As measured, Mg2Cu6Al5 (Pm-3, D8_c (Mg2Cu6Al5 type)) is found to have a unit cell of a = 8.311 Å.
As measured, Ca5(AsO4)3F (P63/m, svabite) is found to have a unit cell of a = 9.8 Å, c = 6.9 Å.
In2O3 (cubic) was studied experimentally, and its unit cell equals a = 10.118 Å.
As measured, Ti5Ge3 (P63/mcm, D8_8) is found to have a unit cell of a = 7.54 Å, c = 5.22 Å.
As measured, CuI is found to have a unit cell of a = 6.088 Å.
Co2Mn2C (filled-up AuCu I type (tP5)) was studied experimentally, and its unit cell equals a = 3.79 Å, c = 3.79 Å.
Pb2(BO2)(OH)SO4 (monoclinic) was studied experimentally, and its unit cell equals a = 6.982 Å, b = 5.392 Å, c = 8.167 Å.
ZnTiO3 (R3c, LiNbO3 type) was studied experimentally, and its unit cell equals a = 5.095 Å, c = 13.718 Å.
As measured, Sr3.5Y0.1Ca5.9Al0.1Bi0.3Pb0.1Cu15.1O29 ((M2Cu2O3)5(CuO2)7 type) is found to have a unit cell of a = 11.319 Å, b = 12.763 Å, c = 19.49 Å.
Zn0.92Fe2.08O4 (Fd-3m, powder, spinel, shock-synthesized, defective, composition inferred from lattice constant, 298 K) was studied experimentally, and its unit cell equals a = 8.437 Å.
As measured, Ga0.40In0.60P0.15As0.85 (F-43m, zincblende, lattice matched to InP) is found to have a unit cell of a = 5.869 Å.
As measured, LiMgGaF6 (P42/mnm, trirutile) is found to have a unit cell of c = 8.96 Å.